Laboratory data

In the laboratory, Pb4Cu(SO4)(OH)8 (P21/c, elyite, calculated from unit cell) shows a density of 6.321 g/cm³.
In the laboratory, NaAlSi2O6 (polycrystal, jadeite, natural jade) shows a density of 3.33 g/cm³.
According to lab measurements, NaAlSi3O8 (albite, specific gravity) has a density of 2.63 g/cm³.
According to lab measurements, As2S3 (P21/c, orpiment, calculated from X-ray cell) has a density of 3.48 g/cm³.
In the laboratory, NH4N5 (solid) shows a density of 1.486 g/cm³.
In the laboratory, K2S shows a density of 1.74 g/cm³.
In the laboratory, SiC (ceramic, polymer-derived, crystalline) shows a density of 3.21 g/cm³.
According to lab measurements, PbMo6S7 (rhombohedral Chevrel phase, X-ray density from lattice constants) has a density of 5.99 g/cm³.
In the laboratory, P (red-IV, tetragonal) shows a density of 2.31 g/cm³.
According to lab measurements, Sm3S2Cl(SiS4) (orthorhombic, calculated from X-ray cell) has a density of 4.62 g/cm³.
In the laboratory, Mo (polycrystal, recrystallized) shows a density of 10.2 g/cm³.
In the laboratory, Na4Sn (298 K) shows a density of 2.315 g/cm³.
According to lab measurements, Li5GeN3 (cubic) has a density of 2.98 g/cm³.
According to lab measurements, MgSiO3 (clino-enstatite, 298 K) has a density of 3.19 g/cm³.
In the laboratory, K2SeS2O6 (P21/c, monoclinic) shows a density of 2.56 g/cm³.
According to lab measurements, NaNO2 (given as specific gravity) has a density of 2.157 g/cm³.
According to lab measurements, Sn (grey, 293 K) has a density of 5.8 g/cm³.
According to lab measurements, FeO (Fm-3m, B1) has a density of 5.745 g/cm³.
In the laboratory, Na4SnBe2Si6O16(OH)4 (sorensenite, calculated from X-ray cell) shows a density of 2.9 g/cm³.
According to lab measurements, Cu2S (chalcocite, monoclinic) has a density of 5.7 g/cm³.
According to lab measurements, Na2CO3(H2O)10 (printed as specific gravity) has a density of 1.46 g/cm³.
In the laboratory, Al (ambient) shows a density of 2.7 g/cm³.
According to lab measurements, CS2 (157.5 K) has a density of 1.5539 g/cm³.
In the laboratory, (Y2O3)0.999(ThO2)0.001 (cubic, theoretical density) shows a density of 5.01 g/cm³.
According to lab measurements, Zn2(MoO4)SeO3 (monoclinic, calculated from cell) has a density of 4.545 g/cm³.
According to lab measurements, As (yellow (As4), 298 K) has a density of 2.03 g/cm³.
According to lab measurements, MnTa2O6 (Pbcn, columbite) has a density of 8.02 g/cm³.
In the laboratory, CsBe4(BO3)3 (Pnma, calculated from X-ray cell) shows a density of 3.176 g/cm³.
In the laboratory, Pa (given as specific gravity) shows a density of 15.37 g/cm³.
In the laboratory, NaCl (halite) shows a density of 2.17 g/cm³.
According to lab measurements, Pb9Sb8S21 (semseyite, calculated from X-ray cell) has a density of 6.048 g/cm³.
In the laboratory, RbI (260 K) shows a density of 3.569 g/cm³.